Task: give the experimental result for (NPCl2)4 (at 589 nm, along c, 298 K).
Answer: refractive index 1.675

Task: give the experimental result for Mn5(AsO4)2(OH)4 (at 589 nm, arsenoclasite).
Answer: refractive index 1.81

Task: give the experimental result for Na0.227Ca0.763K0.01Al1.763Si2.237O8 (at 589 nm, bytownite, natural, middle principal value).
Answer: refractive index 1.5701

Q: What refractive index has been measured for FeTeO3(OH)(H2O) (at 589 nm, sonoraite, middle principal value)?
A: 2.023.

Task: give the experimental result for TiO2 (I41/amd, at 589 nm, anatase, greatest principal value).
Answer: refractive index 2.55

Task: give the experimental result for Ba2NaNb5O15 (at 501.7 nm, least principal value, 293 K).
Answer: refractive index 2.265

Q: What refractive index has been measured for Au (at 633 nm)?
A: 0.17.

Task: give the experimental result for BaAl2(PO4)2(OH)2 (P-1, at 589 nm, jagowerite, middle principal value).
Answer: refractive index 1.693